- CaCO3 (calcite, Voigt-Reuss-Hill average, 298 K): shear modulus (measured) 32 GPa
- TiO2 (rutile, isotropic polycrystalline average): shear modulus (measured) 108.1 GPa
- Te (A8, approximate): shear modulus (measured) 16.67 GPa
- Au (torsional modulus of fine wire, 24K): shear modulus (measured) 26 GPa